Sr (fcc, 200 K) by measurement -> linear thermal expansion coefficient 22.1 10⁻⁶/K
NaCl (rocksalt) by measurement -> linear thermal expansion coefficient 41.1 10⁻⁶/K
NaH3(SeO3)2 (P21/c, monoclinic, along normal to c in (010) plane, 213 K) by measurement -> linear thermal expansion coefficient 7.993 10⁻⁶/K
Y (along c, 1000 K) by measurement -> linear thermal expansion coefficient 21.8 10⁻⁶/K